Laboratory data

When BN (ceramic, hexagonal, hot-pressed, parallel to pressing direction, 573 K) is measured, the thermal conductivity is 15.1 W/(m K).
When Zn (293 K) is measured, the thermal conductivity is 112.1 W/(m K).
Researchers measured Ni (600 K) and found that its thermal conductivity is 63.8 W/(m K).
Researchers measured Mn (150 K) and found that its thermal conductivity is 6.6 W/(m K).
When GaAs (semi-insulating) is measured, the thermal conductivity is 41.8 W/(m K).
Researchers measured LiF (typical value, depends on purity and specimen size, 0.2 K) and found that its thermal conductivity is 0.09 W/(m K).
Researchers measured SrWO4 (298 K) and found that its thermal conductivity is 3 W/(m K).
When Al2O3 (ceramic, commercial material, 293 K) is measured, the thermal conductivity is 29 W/(m K).
When Au0.561Ag0.439 is measured, the thermal conductivity is 70 W/(m K).
When ZnSe (sphalerite) is measured, the thermal conductivity is 19 W/(m K).
When K2Ca2Mg(SO4)4(H2O)2 (polycrystal, polyhalite, 298 K) is measured, the thermal conductivity is 1.5 W/(m K).
Researchers measured Co (hexagonal, 298 K) and found that its thermal conductivity is 100 W/(m K).
Researchers measured AlN (ceramic, sintered with 5 mass% Y2O3 at 1810 C, powder made with H2, 3.34 g/cm3) and found that its thermal conductivity is 156 W/(m K).
When Be (298 K) is measured, the thermal conductivity is 200.5 W/(m K).
When Hf (polycrystal, hexagonal, 298 K) is measured, the thermal conductivity is 22.6 W/(m K).
Researchers measured Sc (500 K) and found that its thermal conductivity is 17 W/(m K).
Researchers measured Ti2AlC (ceramic) and found that its thermal conductivity is 27 W/(m K).
Researchers measured CeB6 (ceramic, lattice part, total minus Wiedemann-Franz electronic part, hot-pressed, 298 K) and found that its thermal conductivity is 11.3 W/(m K).
When NaCl (rock salt, 273 to 303 K) is measured, the thermal conductivity is 5.86 W/(m K).
When CoSb3 (skutterudite, lattice part, unfilled) is measured, the thermal conductivity is 10 W/(m K).
When Al2O3 (ceramic, 1000 K) is measured, the thermal conductivity is 7 W/(m K).
Researchers measured Cd (along c, 83 K) and found that its thermal conductivity is 92.1 W/(m K).
When Y2O3 (ceramic, colourless, oxidising atmosphere, 99% purity, 0.5-4% porosity, 1773 K) is measured, the thermal conductivity is 2.1 W/(m K).
Researchers measured Ba0.08La0.05Yb0.04Co4Sb12 (skutterudite, n-type) and found that its thermal conductivity is 2.7 W/(m K).
Researchers measured Ca (polycrystal, 99% pure, 100 K) and found that its thermal conductivity is 188 W/(m K).
Researchers measured Al2O3 (ceramic, sintered, 3-7% porosity, 1273 K) and found that its thermal conductivity is 5.86 W/(m K).
When Y3Al5O12 (Ia-3d, 298 K) is measured, the thermal conductivity is 12.6 W/(m K).
When SiC (ceramic, sintered) is measured, the thermal conductivity is 110 W/(m K).
When SrZrO3 (dense, 1273 K) is measured, the thermal conductivity is 2.3 W/(m K).
When Al69.4Pd21.2Re9.4 (icosahedral quasicrystal, 298 K) is measured, the thermal conductivity is 1.2 W/(m K).
Researchers measured BaB2O4 (β, in the basal plane) and found that its thermal conductivity is 1.2 W/(m K).
Researchers measured Cu0.65Zn0.35 (brass, 65% Cu 35% Zn) and found that its thermal conductivity is 103 W/(m K).